compound	core-level binding energy (measured) [eV]
In (3d5/2, for In)	443.6
TiN (N 1s, C 1s = 284.6 eV, in Ti+BN heated at 1400 °C, for N)	397.25
BiFeO3 (O 1s, oxygen-metal bond, lightly Gd-doped sample, for O)	529.1
Li2S (powder, S 2p3/2, for S)	160.5